Experiment gives NaF (4 K) an electronic permittivity of 1.74. Experiment gives CdS (P63mc, wurtzite) an electronic permittivity of 5.24.